Experimental results

- Fe81.6Ga18.4 (Galfenol, typical value): melting point (experimental) 1450 °C
- Bi12TiO20 (ceramic, incongruent): melting point (experimental) 855 °C
- FeS (hexagonal): melting point (experimental) 1195 °C
- SrF2 (approximate): melting point (experimental) 1450 °C
- PtSb2 (Pa-3, pyrite): melting point (experimental) 1226 °C
- Ta0.8Zr0.2C (liquidus maximum of solid solution): melting point (experimental) 3940 °C
- Al2O3 (α): melting point (experimental) 2030 °C
- Cr (coarsely rounded value): melting point (experimental) 1900 °C
- RbF: melting point (experimental) 775 °C
- V (99.8% purity): melting point (experimental) 1900 °C
- TeI4 (orthorhombic): melting point (experimental) 280 °C
- As (metallic, under 36 atm pressure, sublimes at 1 atm): melting point (experimental) 817 °C
- Li2MoO4: melting point (experimental) 702 °C
- Na5P3O10: melting point (experimental) 622 °C
- Ag3Ge2S5Br (incongruent): melting point (experimental) 454 °C
- Cd2GeSe2Te2 (hexagonal, incongruent): melting point (experimental) 647 °C